Values from experiment

formula	static permittivity (experimental)
BaTiO3 (ceramic, 0.5 wt% Er additive, at 1 kHz, 300 K)	1066
PbTiO3 (ceramic, poled ceramic, along poling axis, constant stress (free))	170
CaCO3 (aragonite)	7.44
Fe2O3 (R-3c, hematite, at radio frequencies)	25